Measured properties

According to lab measurements, TaBe3 has a density of 8.3 g/cm³.
In the laboratory, Ti (hexagonal, 873 K) shows a density of 4.4 g/cm³.
According to lab measurements, K4Cu4OCl10 (C2/c, ponomarevite, calculated from X-ray cell) has a density of 2.7 g/cm³.
In the laboratory, BaCl2 (Pnma, orthorhombic C23) shows a density of 3.9 g/cm³.
In the laboratory, PuO2 (Fm-3m, fluorite) shows a density of 11 g/cm³.
According to lab measurements, Cu(NH3)2Cl2 (298 K) has a density of 2.3 g/cm³.
According to lab measurements, TaI5 (orthorhombic, 299 K) has a density of 5.8 g/cm³.
According to lab measurements, K6Ge2Se6 (directly measured) has a density of 3.2 g/cm³.
According to lab measurements, Na2Mg3Fe2Si8O22(OH)2 (Mg-riebeckite, monoclinic, 298 K) has a density of 3.1 g/cm³.
In the laboratory, FeSi (P213) shows a density of 6.1 g/cm³.
In the laboratory, K2S2O8 (triclinic) shows a density of 2.5 g/cm³.
In the laboratory, CaMgSi2O6 (C2/c, diopside, natural, about 2% Fe) shows a density of 3.3 g/cm³.
In the laboratory, CaF2 (Fm-3m, fluorite, from specific gravity of mineral) shows a density of 3.2 g/cm³.
According to lab measurements, K2ZnSn2Se6 (tetragonal, X-ray density) has a density of 4.4 g/cm³.
According to lab measurements, HgS (F-43m, zincblende, 300 K) has a density of 7.7 g/cm³.
In the laboratory, BaPbTe2O6 (orthorhombic, calculated from X-ray cell) shows a density of 6.5 g/cm³.